formula & method & unit cell \\
\hline
Fe (bcc) & experiment & a = 2.9 Å \\
RbHSeO4 (II, monoclinic, monoclinic angle is gamma, 423 K) & experiment & a = 19.464 Å, b = 4.624 Å, c = 7.599 Å \\
CdLa2O2Se2 (tetragonal) & experiment & a = 4.066 Å \\
Ca(UO2)2(PO4)2(H2O)8 (I4/mmm, autunite, tetragonal) & experiment & a = 6.99 Å, c = 20.63 Å \\
TbTe (Fm-3m, NaCl type) & experiment & a = 6.101 Å \\
Eu4Bi3 (sample not single phase) & experiment & a = 9.944 Å \\
Zr2Fe0.83Ni0.17 (powder, body-centred tetragonal, Zr2Fe type) & experiment & a = 6.54 Å, c = 5.57 Å \\
MgTl (Pm-3m, CsCl type) & experiment & a = 3.63 Å \\
NiO (Fm-3m, rock salt) & experiment & a = 4.181 Å \\
Ag2Se (orthorhombic, in two-phase Ag1.5Cu0.5Se sample, 293 K) & experiment & a = 4.333 Å, b = 7.062 Å, c = 7.764 Å \\
MoP2 (MoP2 type) & experiment & a = 3.145 Å, b = 11.184 Å, c = 4.984 Å \\
GeAs2 (orthorhombic) & experiment & b = 10.12 Å \\
BaCO3 (orthorhombic, 923 K) & experiment & a = 5.27 Å, b = 9.05 Å \\
PbSO4 (anglesite) & experiment & a = 8.47 Å, b = 5.39 Å, c = 6.94 Å \\
Er0.1La0.9Ba2Cu3O7 (powder, orthorhombic, oxygen content not determined, O7 nominal, 298 K) & experiment & a = 3.879 Å, b = 3.918 Å, c = 11.754 Å \\
Co(NH3)6(BF4)3 (J2_1 or related) & experiment & a = 11.23 Å \\
Pd3P0.99 (cementite type (D0_11), composition originally given as Pd3P0.95, later corrected) & experiment & a = 5.947 Å, b = 7.451 Å, c = 5.17 Å \\
Na2Zn2TeO6 & experiment & a = 5.28 Å \\
La0.8Sr0.2FeO3 (ceramic, orthorhombic perovskite, 298 K) & experiment & a = 5.555 Å, b = 7.855 Å, c = 5.514 Å \\
ZrZn2 (Fd-3m, MgCu2 type) & experiment & a = 7.381 Å \\
ErFe0.75Mo0.25O3 (orthorhombic) & experiment & a = 5.287 Å, b = 5.611 Å, c = 7.681 Å \\
Sr4Fe2O6(CO3) (I4/mmm) & experiment & a = 3.89 Å, c = 27.991 Å \\
BaLaFeO4 (I4/mmm, powder, K2NiF4 type) & experiment & a = 3.914 Å, c = 13.175 Å \\
Eu2SiS4 (monoclinic, 100 K) & experiment & a = 6.524 Å, b = 6.591 Å, c = 8.205 Å \\